EuSe (second-law value from sublimation, 298.15 K) by measurement -> standard entropy 99.6 J/(mol K)
Dy6WO12 (298 K) by measurement -> standard entropy 536.4 J/(mol K)
MnCl2(H2O) by measurement -> standard entropy 174.05 J/(mol K)
FeF3 (298 K) by measurement -> standard entropy 98 J/(mol K)
SrCO3 (Pnma, strontianite, 298 K) by measurement -> standard entropy 97.1 J/(mol K)
Fe2P (298 K) by measurement -> standard entropy 72.38 J/(mol K)
SbI3 (298 K) by measurement -> standard entropy 215.5 J/(mol K)
SrCO3 (strontianite, 298.15 K) by measurement -> standard entropy 97.2 J/(mol K)
SiO2 (cristobalite, 298 K) by measurement -> standard entropy 42.7 J/(mol K)
NaCl (halite, 298.15 K) by measurement -> standard entropy 72.02 J/(mol K)
AgNO2 (298 K) by measurement -> standard entropy 129.2 J/(mol K)
Cr23C6 (Fm-3m, D8_4 (listed as Cr4C), 298 K) by measurement -> standard entropy 613.6 J/(mol K)
Rb2CrO4 (orthorhombic, 298 K) by measurement -> standard entropy 218 J/(mol K)
KAlSi3O8 (microcline, triclinic, 298 K) by measurement -> standard entropy 214.2 J/(mol K)
Mg3Al2Si3O12 (pyrope, 298 K) by measurement -> standard entropy 269.5 J/(mol K)
SnS2 (P-3m1, hexagonal, 298.15 K) by measurement -> standard entropy 87.4 J/(mol K)